Reported measurements

| composition | spontaneous polarisation [μC/cm²], experimental |
|---|---|
| KNbO3 (at the Curie temperature, 707 K) | 26 |
| PbTa2O6 (300 K) | 10 |
| BiMnO3 (film, on Pt/TiO2/SiO2/Si, light [111] texture, 105 K) | 1.5 |
| LiTaO3 (maximum (low-temperature saturation) value) | 50 |
| SbSI (maximum value, below Curie temperature) | 25 |
| KH2PO4 (orthorhombic, ferroelectric phase, well below Curie point, along c) | 5.1 |
| Pb(Zr0.52Ti0.48)O3 (film, polycrystalline, RF sputtered, target composition) | 22 |
| PbTiO3 (perovskite, 500 K) | 52 |